| formula | melting point [K], lab-measured |
|---|---|
| Np | 916.84 |